Measured properties

When FeO(OH) (goethite, Pbnm setting) is measured, the unit cell is a = 4.64 Å, b = 10 Å, c = 3.03 Å. When UFe2Si2 (I4/mmm, ThCr2Si2 type) is measured, the unit cell is a = 3.951 Å, c = 9.53 Å. Researchers measured EuBa2Cu3O7 (nominal O7) and found that its unit cell is b = 3.879 Å. Researchers measured W5Si3 (P63/mcm, Mn5Si3 type, Nowotny phase) and found that its unit cell is a = 7.16 Å, c = 4.83 Å. Researchers measured BiY0.85Eu0.15InNbO7 (Fd-3m, powder, cubic pyrochlore, 298 K) and found that its unit cell is a = 10.57 Å. Researchers measured LaCo4B (P6/mmm, CeCo4B type, 298 K) and found that its unit cell is c = 6.863 Å. Researchers measured Si (Fd-3m, diamond, 99.97% pure, 298 K) and found that its unit cell is a = 5.431 Å. Researchers measured Mg2Cu (Cb) and found that its unit cell is a = 9.07 Å, b = 5.284 Å, c = 18.25 Å.